Reported measurements

| composition | unit cell, lab-measured |
|---|---|
| PtF4 (orthorhombic) | a = 9.61 Å, b = 9.28 Å, c = 5.71 Å |
| NaF | a = 4.6 Å |
| AlPO4(H2O)2 (variscite) | a = 9.822 Å, b = 9.63 Å, c = 8.561 Å |
| Bi2Mo2O9 (β, orthorhombic) | a = 10.79 Å, b = 11.89 Å, c = 11.86 Å |
| Pu3S4 (I-43d, Th3P4 type) | a = 8.416 Å |
| CdGa2Te4 (I-4, thiogallate type, annealed at 600 C, along c) | c = 11.88 Å |
| NbO2 (I41/a, tetragonal) | a = 13.68 Å, c = 5.97 Å |
| Mn (beta-Mn (A13)) | a = 6.316 Å |
| ThB12 (fcc) | a = 7.612 Å |
| Be (P63/mmc, alpha, hcp) | a = 2.291 Å, c = 3.595 Å |
| Sc2SiO5 (monoclinic C2/c) | a = 9.961 Å, b = 6.429 Å, c = 12.03 Å |
| MgSO3(H2O)6 (Mg(H2O)6SO3 type) | a = 8.84 Å, c = 9.06 Å |
| Cs8Sn46 (clathrate) | a = 12.113 Å |
| PbS (Fm-3m, galena, 374 K) | a = 5.945 Å |
| NiSe (P63/mmc, β, NiAs type) | a = 3.66 Å, c = 5.33 Å |
| Co(NH3)6Cl3 | a = 12.46 Å, b = 21.3 Å, c = 12.74 Å |